Experimental results

| formula | Grüneisen parameter, experimental |
|---|---|
| Rb (293 K) | 1.48 |
| MgO (at normal volume (V/V0 = 1)) | 1.4 |